Reported measurements

LiBi | experimental | superconducting temperature 2.5 K
Ba0.6K0.4BiO3 (Pm-3m, approximate maximum value) | experimental | superconducting temperature 31 K